Measured properties

formula	cohesive energy (experimental) [kJ/mol]
CaO (atomization energy of the solid, per formula unit)	1061
Sm (heat of sublimation)	206.3
Ta (enthalpy of atomization at 298 K, 298 K)	782
Nb (atomisation enthalpy at 298 K, 298 K)	725.9
PbCO3 (standard enthalpy of atomisation at 298 K, 298 K)	2358.3
Sm (enthalpy of atomisation at 298.15 K, 298.15 K)	206.7
Al	330
Au (fcc, enthalpy of formation of monatomic gas)	379
Na (atomisation enthalpy at 298 K, 298 K)	107.5
Zn (atomisation enthalpy at 298 K, 298 K)	130.73
Os (standard sublimation enthalpy, 298 K)	787
Ga (standard atomization enthalpy)	289
Cu (298 K)	338.32
U (heat of sublimation)	525
C (Fd-3m, diamond, enthalpy of sublimation)	710
Ho (atomisation enthalpy at 298 K from standard-state element, 298 K)	300.6
Ag (standard enthalpy of atomisation at 298.15 K, 298 K)	284.6
Pt (fcc, atomisation enthalpy at 298 K, 298 K)	564
Ag (sublimation enthalpy at 298.15 K, 298 K)	285
Co (heat of atomization at 25 C, 298 K)	428
B (β-rhombohedral, sublimation enthalpy)	570
Cs (heat of sublimation at 25 C, 298 K)	78.7
S (standard enthalpy of atomization from standard state)	274.7
U (atomization enthalpy at 298 K, not 0 K, 298 K)	533